The gap is 1.2 eV for thallium(I) sulfide (Tl₂S) and 1.8 eV for CdEr₂S₄.